According to lab measurements, Ba2DyAlO5 (theoretical full density) has a density of 6.3 g/cm³.
In the laboratory, Cs2GeCl6 ((NH4)2PtCl6 type) shows a density of 3.5 g/cm³.
In the laboratory, Al2O3 (ceramic, typical dense refractory, porosity 0-5%) shows a density of 4 g/cm³.
According to lab measurements, MnAl2(SO4)4(H2O)24 (apjohnite) has a density of 1.8 g/cm³.
In the laboratory, Ni11As8 (maucherite) shows a density of 8 g/cm³.
In the laboratory, Co (hexagonal, 73 K) shows a density of 8.9 g/cm³.
According to lab measurements, Hg0.8Tl0.2Ba2Ca2Cu3O8 (ceramic, Hg-1223, tetragonal, X-ray density, nominal composition, excess oxygen) has a density of 6.2 g/cm³.
According to lab measurements, Li2PtF6 (P21/c, Na2SnF6 type) has a density of 5.3 g/cm³.
According to lab measurements, TaCl4 has a density of 4.3 g/cm³.
In the laboratory, Ti2AlC0.5N0.5 (polycrystal, hexagonal, experimental density) shows a density of 4.2 g/cm³.
According to lab measurements, AgFe2S3 (sternbergite, orthorhombic, 298 K) has a density of 4.3 g/cm³.
According to lab measurements, W0.74Re0.26 (296 K) has a density of 20 g/cm³.
In the laboratory, BaAl2Si2O8 (paracelsian, natural mineral, 92 mol% BaAl2Si2O8) shows a density of 3.3 g/cm³.
According to lab measurements, Zn4Al2(OH)12(CO3)(H2O)3 (R-3m, zaccagnaite-3R) has a density of 2.8 g/cm³.
In the laboratory, SiO2 (crystalline) shows a density of 2.6 g/cm³.
In the laboratory, Na12Ca3Fe2Si12O36 (Pnnm, imandrite, natural mineral, Fe partly substituted by Mn, Ti, Zr) shows a density of 2.9 g/cm³.
In the laboratory, Br2 (solid, 265.84 K) shows a density of 4.1 g/cm³.
In the laboratory, SiO2 (amorphous, lechatelierite, given as specific gravity) shows a density of 2.2 g/cm³.
According to lab measurements, Mg2SiO4 (forsterite, given as specific gravity) has a density of 3.2 g/cm³.
In the laboratory, SiO2 (fibrous silica-W (orthorhombic), 293 K) shows a density of 2 g/cm³.
In the laboratory, CaSO4 (anhydrite, specific gravity of mineral) shows a density of 3 g/cm³.
According to lab measurements, Cs2MnF6 (Fm-3m, K2PtCl6 type) has a density of 4.1 g/cm³.
According to lab measurements, FeTi (as-cast, 298 K) has a density of 6.5 g/cm³.
In the laboratory, Pu6Co (I4/mcm, U6Mn type) shows a density of 17 g/cm³.
In the laboratory, CuHo3SnS7 (hexagonal) shows a density of 6 g/cm³.
In the laboratory, Sc2O3 (Ia-3, cubic) shows a density of 3.9 g/cm³.
In the laboratory, Cu2Pb2Si5O14(H2O)14 (luddenite) shows a density of 4.5 g/cm³.
According to lab measurements, Zn(NH3)2(NH2)Br (P21/c, X-ray density, 100 K) has a density of 2.3 g/cm³.
In the laboratory, PbCO3 shows a density of 6.4 g/cm³.
In the laboratory, Be3P2 (cubic, 298 K) shows a density of 2.2 g/cm³.
In the laboratory, Sr3AlSb3 (theoretical density from unit cell) shows a density of 4.6 g/cm³.
In the laboratory, SrBr2(H2O)6 (hexagonal) shows a density of 2.4 g/cm³.